Reported measurements

[measured] MnFe2O4 (0 K): saturation moment per atom = 0.71 μB